Measured properties

HoPd2Si2 by measurement -> magnetic order antiferromagnetic